Researchers measured H3PO3 (15 K) and found that its unit cell is a = 7.17 Å, b = 12.01 Å, c = 6.74 Å. Researchers measured ZnSm2S4 (I-43d, Th3P4 type) and found that its unit cell is a = 8.56 Å. When In0.53Ga0.47As (approximate) is measured, the unit cell is a = 5.87 Å. Researchers measured Pb(Zn0.0667Nb0.1333Zr0.4Ti0.4)O3 (ceramic, tetragonal perovskite, doped with 1.0 wt% CoCO3) and found that its unit cell is a = 3.99 Å, c = 4.03 Å. When Mg2Al4SiO10 (sapphirine, 298 K) is measured, the unit cell is a = 11.26 Å, b = 14.46 Å, c = 9.95 Å. Researchers measured ReO3 (Pm-3m, cubic) and found that its unit cell is a = 3.75 Å. Researchers measured Li2TiO3 (Fm-3m, NaCl type, cations randomly distributed) and found that its unit cell is a = 4.14 Å. When BaMg2 (P63/mmc, MgZn2 type (C14)) is measured, the unit cell is a = 6.65 Å, c = 10.68 Å. Researchers measured EuAl2Se4 (orthorhombic, subcell) and found that its unit cell is a = 10.73 Å, b = 10.82 Å, c = 6.29 Å. Researchers measured Mg3Si4O10(OH)2 (talc) and found that its unit cell is b = 9.17 Å. Researchers measured LaB6 (294 K) and found that its unit cell is a = 4.16 Å. Researchers measured Cs2GeCl6 (Fm-3m, K2PtCl6 type) and found that its unit cell is a = 10.23 Å. When Gd3Ga5S12 (hexagonal) is measured, the unit cell is a = 6.73 Å, c = 12.87 Å. When Na0.56WO3 (cubic) is measured, the unit cell is a = 3.83 Å. When TiC0.79N0.15 (Fm-3m, polycrystal, NaCl type) is measured, the unit cell is a = 4.31 Å. Researchers measured CaFe2As2 (I4/mmm, tetragonal, 297 K) and found that its unit cell is a = 3.87 Å, c = 11.73 Å. When Ca6K6Al18Si18O72(H2O)30 (willhendersonite) is measured, the unit cell is a = 9.21 Å, b = 9.22 Å, c = 9.5 Å. When MoP (P-6m2, WC type) is measured, the unit cell is a = 3.23 Å, c = 3.21 Å. When HoB4 (P4/mbm, UB4 type) is measured, the unit cell is a = 7.09 Å, c = 4.01 Å. When Ca9Al(PO4)7 (trigonal) is measured, the unit cell is a = 10.32 Å. Researchers measured Rb3FeF6 (cubic) and found that its unit cell is a = 8.88 Å. When MoSe2 (P63/mmc, powder, 2H) is measured, the unit cell is a = 3.29 Å, c = 12.92 Å. When Ca (Im-3m, γ (bcc), above 464 C) is measured, the unit cell is a = 4.48 Å. When WO3 (triclinic) is measured, the unit cell is a = 7.31 Å. Researchers measured KV(SO4)2 (R-3, 143 K) and found that its unit cell is a = 4.78 Å, c = 23.55 Å. When Ca2Al3O6F (powder, trigonal, hexagonal axes) is measured, the unit cell is a = 17.3 Å, c = 6.99 Å. Researchers measured Ta5Ge3 (β, Mo5Si3 type) and found that its unit cell is a = 10.01 Å, c = 5.15 Å. When Cu2CoGeS4 (tetragonal) is measured, the unit cell is a = 5.3 Å. Researchers measured CuInSe2 (I-42d, tetragonal) and found that its unit cell is a = 5.75 Å, c = 11.55 Å. Researchers measured NaBH4 (face-centred cubic) and found that its unit cell is a = 6.14 Å. Researchers measured Ga4Pd5 (Pm-3m, CsCl type) and found that its unit cell is a = 3.04 Å. When Ca(BH4)2 (α, F2dd setting) is measured, the unit cell is a = 8.78 Å, b = 13.02 Å, c = 7.41 Å.